Laboratory data

[lab-measured] HfO2 (film, oxidised Hf film, with GaN, GaN's edge is higher): size of the valence band offset = 0.3 eV
[lab-measured] Cu2O (film, annealed at 673 K, with CuO, Cu2O's edge is higher): size of the valence band offset = 0.38 eV
[lab-measured] CuInSe2 (amorphous Ge on fractured CuInSe2, staggered gaps, with Ge): size of the valence band offset = 0.48 eV
[lab-measured] ZnO (with CdS, CdS's edge is higher): size of the valence band offset = 1.2 eV
[lab-measured] ZnSnP2 (staggered gaps, with GaAs, GaAs's edge is higher): size of the valence band offset = 0.13 eV
[lab-measured] InP ((001) face, with CaF2): size of the valence band offset = 6.2 eV
[lab-measured] Ge ((110) face, with GaAs, Ge's edge is higher): size of the valence band offset = 0.53 eV
[lab-measured] InAs (between top valence levels, with GaSb, GaSb's edge is higher): size of the valence band offset = 0.46 eV